By experiment, one obtains for MgCl2(H2O)6 (298 K) a formation enthalpy of -2500 kJ/mol.
Measurements on PCl5 (298 K) yield a formation enthalpy of -444 kJ/mol.
By experiment, one obtains for FeSi2 (298 K) a formation enthalpy of -82 kJ/mol.
By experiment, one obtains for NiO (298 K) a formation enthalpy of -240 kJ/mol.
By experiment, one obtains for Fe2SiO4 (fayalite, 298 K) a formation enthalpy of -1480 kJ/mol.
Measurements on Hg(CN)2 (tetragonal, 298 K) yield a formation enthalpy of 262 kJ/mol.
By experiment, one obtains for HgS (cinnabar, 298 K) a formation enthalpy of -58 kJ/mol.
Measurements on PtO (298 K) yield a formation enthalpy of -71 kJ/mol.
By experiment, one obtains for NiS (α) a formation enthalpy of -82 kJ/mol.
Measurements on C (diamond, relative to graphite, 298.15 K) yield a formation enthalpy of 1.9 kJ/mol.
By experiment, one obtains for Na2B4O7(H2O)10 (298 K) a formation enthalpy of -6300 kJ/mol.
By experiment, one obtains for ZrCl4 (298 K) a formation enthalpy of -981 kJ/mol.
By experiment, one obtains for Cu2GeSe3 (298 K) a formation enthalpy of -174 kJ/mol.
By experiment, one obtains for LiBH4 a formation enthalpy of -200 kJ/mol.
Measurements on Ni3Sn4 (nominal composition Ni0.42Sn0.58, 298 K) yield a formation enthalpy of -168 kJ/mol.
Measurements on Rb2O3 (298.15 K) yield a formation enthalpy of -527 kJ/mol.